{"formula": "BaFe12O19 (P63/mmc, magnetoplumbite (M-type), 298 K)", "source": "experimental", "unit cell": "a = 5.893 Å, c = 23.194 Å"}
{"formula": "RhBi (P63/mmc, B8)", "source": "experimental", "unit cell": "a = 4.08 Å, c = 5.66 Å"}
{"formula": "W3P (tetragonal)", "source": "experimental", "unit cell": "a = 9.89 Å, c = 4.81 Å"}
{"formula": "NbNi8 (tF36)", "source": "experimental", "unit cell": "a = 10.8 Å, c = 3.6 Å"}